Values from experiment

[experimental] SiC (at 193 nm, 298 K): extinction coefficient = 1.4
[experimental] Al (at 633 nm): extinction coefficient = 7.1
[experimental] LiF (at 10600 nm, 298 K): extinction coefficient = 0.01
[experimental] Si (Fd-3m, at 600 nm, diamond, 300 K): extinction coefficient = 0.018
[experimental] TaSi2 (P6222, at 400 nm, C40, in the basal plane): extinction coefficient = 2.664
[experimental] Pu (at 546.1 nm, bulk): extinction coefficient = 3.61
[experimental] Al2O3 (film, at 193 nm, ion beam sputtered, packing density 1.0): extinction coefficient = 0.004
[experimental] Bi (at 398.2 nm, bulk metal): extinction coefficient = 2.09
[experimental] TiO2 (film, at 400 nm, evaporated layer): extinction coefficient = 0.05
[experimental] Ti (at 488 nm): extinction coefficient = 2.38
[experimental] Si (at 630 nm): extinction coefficient = 0.02
[experimental] LiNbO3 (at 50000 nm, along c): extinction coefficient = 2.35